Measurements on Si ((111) face, n-type, vacuum-cleaved surface, with Pb) yield a Schottky barrier for electrons of 0.79 eV. Measurements on SrTiO3 (Nb-doped, 0.01 wt%, with SrRuO3, 298 K) yield a Schottky barrier for electrons of 1.47 eV. Measurements on InP (n-type, vacuum-cleaved, with Au) yield a Schottky barrier for electrons of 0.5 eV. By experiment, one obtains for AlAs ((100) face, n-type, MBE-grown (3x2) starting surface, with Al) a Schottky barrier for electrons of 0.85 eV. By experiment, one obtains for Si (n-type Si, polycrystalline silicide, same on (111) and (100), with NiSi2) a Schottky barrier for electrons of 0.66 eV. By experiment, one obtains for Si ((111) face, n-type, unreconstructed (1x1)i interface, extrapolated to image-force ideality factor, with Pb, 298 K) a Schottky barrier for electrons of 0.72 eV. Measurements on GaAs (I-V or photoemission, CVD-deposited W, with W) yield a Schottky barrier for electrons of 0.81 eV. Measurements on Ge (n-type, with Au) yield a Schottky barrier for electrons of 0.6 eV. Measurements on Si (n-type, as-deposited reactively sputtered TiN film, with TiN) yield a Schottky barrier for electrons of 0.45 eV. By experiment, one obtains for Si (n-type; contact is a silicide of the listed metal, with W) a Schottky barrier for electrons of 0.65 eV. By experiment, one obtains for Si (n-type, with CoSi2) a Schottky barrier for electrons of 0.68 eV. By experiment, one obtains for Ge (with Ni, 300 K) a Schottky barrier for electrons of 0.49 eV. By experiment, one obtains for Si (n-type, evaporated Al contact, approximate, with Al) a Schottky barrier for electrons of 0.7 eV. Measurements on Si ((111) face, epitaxial type B, 7-fold interface, with NiSi2) yield a Schottky barrier for electrons of 0.79 eV. By experiment, one obtains for SiC (P63mc, (0001) face, 1e+16 carriers per cm³, 6H, annealed at 700 C, reacted interface layer, with Ti, 298 K) a Schottky barrier for electrons of 1.04 eV. Measurements on GaAs (n-type, with Au) yield a Schottky barrier for electrons of 0.9 eV. By experiment, one obtains for Si ((111) face, epitaxial MBE silicide film, Si-deficient ErSi2-x, with ErSi2, 77 K) a Schottky barrier for electrons of 0.28 eV. By experiment, one obtains for Si (n-type Si, polycrystalline silicide, (111) and (100) faces, with CoSi2) a Schottky barrier for electrons of 0.64 eV. By experiment, one obtains for SiC (n-type, CVD WC, with WC) a Schottky barrier for electrons of 0.89 eV. By experiment, one obtains for ZnO ((11-20) face, as-grown surface, ideality factor 1.33, with Ag) a Schottky barrier for electrons of 0.92 eV. By experiment, one obtains for ZnO (vacuum-cleaved surface, vapour-deposited Ag, with Ag) a Schottky barrier for electrons of 0.68 eV. Measurements on Al0.48In0.52As (n-type, lattice matched to InP, with Au) yield a Schottky barrier for electrons of 0.64 eV. By experiment, one obtains for Si (n-type, back-sputtered surface, with PtSi, 300 K) a Schottky barrier for electrons of 0.85 eV. Measurements on SiC (n-type, highest reported value, with Pt, 300 K) yield a Schottky barrier for electrons of 1.7 eV.